{"formula": "Fe1.95Ge (P63/mmc, β, B8_2, 2a site, for Fe, 300 K)", "source": "measured", "hyperfine field [T]": 12.1}
{"formula": "FeSn2 (C16, for Fe, 100 K)", "source": "measured", "hyperfine field [T]": 15.2}
{"formula": "Fe2O3 (maghemite (γ), B (octahedral) site, for Fe, 80 K)", "source": "measured", "hyperfine field [T]": 52.9}
{"formula": "Ba2FeF6 (for Fe, 4.2 K)", "source": "measured", "hyperfine field [T]": 21.5}
{"formula": "YFe0.5Cr0.5O3 (powder, orthorhombic perovskite, octahedral site, sextet with 62% area, for Fe, 77 K)", "source": "measured", "hyperfine field [T]": 51}
{"formula": "Tb3Fe26Cr3 (polycrystal, average over Fe sites, for Fe, 4.2 K)", "source": "measured", "hyperfine field [T]": 24.2}
{"formula": "Fe (at dilute implanted Tm impurity, extrapolated to 0 K, for Tm)", "source": "measured", "hyperfine field [T]": 625}
{"formula": "DyAl2 (for Dy, 1.4 K)", "source": "measured", "hyperfine field [T]": 583}
{"formula": "La2Co14B (4e site, for Co, in the basal plane, 4.2 K)", "source": "measured", "hyperfine field [T]": 12.12}
{"formula": "Mg0.5Mn0.5Fe2O4 (single spectrum, for Fe, 77 K)", "source": "measured", "hyperfine field [T]": 51}
{"formula": "La0.5Ca0.5FeO2.75 (octahedral site, second of two components, for Fe, 295 K)", "source": "measured", "hyperfine field [T]": 52.2}
{"formula": "Fe2SiO4 (Pnma, fayalite (olivine), M1 site, low temperature, approximate, for Fe)", "source": "measured", "hyperfine field [T]": 32}
{"formula": "CuFeS2 (powder, chalcopyrite, in 30 min leach residue, for Fe, 300 K)", "source": "measured", "hyperfine field [T]": 33.5}
{"formula": "Fe0.69Al0.31OOH (Pnma, powder, goethite (α), synthetic, mean crystal diameter 74 nm along [111], for Fe, 4 K)", "source": "measured", "hyperfine field [T]": 49}
{"formula": "Ho (for Ho, 4.2 K)", "source": "measured", "hyperfine field [T]": 737}
{"formula": "Fe2O3 (R-3c, hematite, weakly ferromagnetic state, for Fe, 4.2 K)", "source": "measured", "hyperfine field [T]": 53.5}
{"formula": "Pt0.07Co0.93 (for Pt, 29 K)", "source": "measured", "hyperfine field [T]": 77}
{"formula": "FeH (ε' (dhcp), hexagonal (h) site, for Fe, 4.2 K)", "source": "measured", "hyperfine field [T]": 33.8}
{"formula": "Gd2Fe14B (8j1 site, for Fe, 4.2 K)", "source": "measured", "hyperfine field [T]": 32.9}
{"formula": "LaFeO3 (powder, orthorhombic perovskite, for Fe, 298 K)", "source": "measured", "hyperfine field [T]": 52.7}
{"formula": "Nd(Co0.89Fe0.11)9Si2 (I41/amd, BaCd11 type, average over Fe sites, for Fe)", "source": "measured", "hyperfine field [T]": 21.9}
{"formula": "Fe3O4 (magnetite, Fe site with isomer shift 0.65 mm/s, for Fe, 300 K)", "source": "measured", "hyperfine field [T]": 46}
{"formula": "Fe3Si (site B, component in multiphase sample, possibly amorphous, for Fe)", "source": "measured", "hyperfine field [T]": 30.9}
{"formula": "GdPt2 (for Gd)", "source": "measured", "hyperfine field [T]": 17}
{"formula": "NiFeF5(H2O)2 (powder, inverse weberite, Fe3+ site, for Fe, 4.2 K)", "source": "measured", "hyperfine field [T]": 50.8}
{"formula": "Fe3O4 (Fd-3m, magnetite, inverse spinel, octahedral B site, nearly stoichiometric corrosion product, for Fe, 300 K)", "source": "measured", "hyperfine field [T]": 45.83}
{"formula": "Y3Fe5O12 (garnet, tetrahedral site, for Fe)", "source": "measured", "hyperfine field [T]": 39}
{"formula": "Sm3Fe5O12 (Ia-3d, garnet, octahedral a site, for Fe, 295 K)", "source": "measured", "hyperfine field [T]": 49.5}
{"formula": "Li0.38Zn0.2Ni0.04Fe2.38O4 (Fd-3m, spinel, octahedral B site, for Fe)", "source": "measured", "hyperfine field [T]": 40.8}
{"formula": "Ni (dilute substitutional 119Sn impurity from implanted 119Sb, no Lorentz field correction, for Sn, 4.2 K)", "source": "measured", "hyperfine field [T]": 2.06}
{"formula": "GdCr4Al8 (I4/mmm, ThMn12 type, for Gd)", "source": "measured", "hyperfine field [T]": 17.2}
{"formula": "CeCo4B (6i site, for Co, 4.2 K)", "source": "measured", "hyperfine field [T]": 3.26}